When Al2O3 (ceramic, at 1 MHz, 99.9% alumina, 3.96 g/cm3) is measured, the static permittivity is 9.8.
Researchers measured SiO2 (quartz, approximate) and found that its static permittivity is 5.
Researchers measured Si (300 K) and found that its static permittivity is 12.
When KI is measured, the static permittivity is 4.9.